Laboratory data

compound & method & resistivity [μΩ cm] \\
\hline
Ag0.010Pd0.990 (1 wt% Ag, 400 K) & experiment & 16 \\
CoSi2 (Fm-3m, film, CaF2 type, epitaxial film on Si) & experiment & 15 \\